Measured properties

Fe56Ti15O29 (film, bcc, as-deposited, oxygen-supersaturated) by measurement -> saturation magnetisation 1.2 T
MnBi (normal) by measurement -> saturation magnetisation 0.72 T
Fe3O4 (film) by measurement -> saturation magnetisation 0.5 T
GdMn2 (Fd-3m, MgCu2 type, 0 K) by measurement -> saturation magnetisation 0.2 T
MnZn(Fe2O4)2 (Ferroxcube ferrite, nominal composition) by measurement -> saturation magnetisation 0.34 T
EuO (NaCl type) by measurement -> saturation magnetisation 2.413 T
Co2FeAl (Pm-3m, film, B2, 298 K) by measurement -> saturation magnetisation 1.291 T
CrO2 (approximate value) by measurement -> saturation magnetisation 0.628 T